Reported measurements

| compound | unit cell, measured |
|---|---|
| Ca2AlFeO5 (brownmillerite-type, C4AF, rounded value; sample's exact Al/Fe ratio uncertain) | b = 14.5 Å |
| ZrN (fcc) | a = 4.56 Å |
| KNa2C60 (simple cubic) | a = 14.025 Å |
| CaTiO3 (perovskite, pseudocubic cell, approximate) | a = 3.82 Å |
| RbIO3 (perovskite, distorted perovskite, multiple cell) | a = 9.04 Å, b = 9.04 Å, c = 9.04 Å |
| Mn2Al4Si5O18 (P6/mcc, indialite (beryl type), 298 K) | a = 9.925 Å, c = 9.297 Å |
| MnSO4(H2O) (kieserite type) | b = 7.612 Å |
| Co2N (C18) | a = 4.606 Å, b = 4.344 Å, c = 2.853 Å |
| NiMnO2(OH) (powder) | a = 2.861 Å, b = 14.648 Å, c = 5.27 Å |
| Zr (Im-3m, β, bcc, high-temperature phase) | a = 3.616 Å |
| Pb5(Si0.5Ge0.5O4)(PO4)(AsO4) (apatite) | a = 9.92 Å, c = 7.34 Å |
| CdGa2Te4 (body-centred tetragonal, high-temperature phase) | a = 8.56 Å, c = 48.24 Å |
| RbBiGeS4 (monoclinic) | a = 6.586 Å, b = 6.856 Å, c = 17.981 Å |
| Na3LaSi6O15(H2O)2.25 | a = 7.415 Å, b = 31.008 Å, c = 7.153 Å |
| CuHoPbSe3 (orthorhombic) | b = 4.052 Å |
| Ca2Na2La6Si4P2O24(OH)2 (apatite) | a = 9.62 Å, c = 7.11 Å |
| NaLa(MoO4)2 (I41/a, H0_4 type) | a = 5.34 Å, c = 11.72 Å |
| Y2MgCo9 (R-3m, PuNi3 type) | a = 4.985 Å, c = 24.087 Å |
| BiI3 (R-3, trigonal, D0_5 type) | a = 7.522 Å, c = 20.73 Å |
| Ag2Al (hP2) | a = 2.878 Å, c = 4.622 Å |
| Sr12.6Pb6.4Ge11Se44 (hexagonal) | a = 19.987 Å, c = 12.055 Å |
| Tm2SiO5 (RE2[SiO4]O structure type B, B2/b setting, unique axis c) | a = 14.302 Å, b = 10.313 Å, c = 6.662 Å |
| LiZnN (cubic fluorite-like) | a = 4.877 Å |
| Al0.38Dy3(Si0.85Al0.15)S7 (hexagonal) | a = 9.776 Å, c = 5.682 Å |
| Na3UF7 (tetragonal) | a = 5.448 Å, c = 10.896 Å |
| CdTiO3 (perovskite, monoclinically distorted, pseudocubic perovskite subcell, 298 K) | a = 3.784 Å, b = 3.8 Å, c = 3.784 Å |
| Er2FeGa8 (P4/mmm, Ho2CoGa8 type) | a = 4.221 Å, c = 11.05 Å |
| Tl2Ba2CaCu2O8 (2212, tetragonal) | a = 3.85 Å, c = 29.55 Å |
| LiAl5Si3O10(OH)8 (cookeite) | a = 5.14 Å, b = 8.9 Å, c = 14.15 Å |
| AlSbO4 (P42/mnm, C4 (rutile) type) | a = 4.52 Å, c = 2.97 Å |
| Ba(In0.5Nb0.5)O3 (Fm-3m, (NH4)3FeF6 type ordered perovskite) | a = 8.279 Å |
| Fe (bcc) | a = 2.87 Å |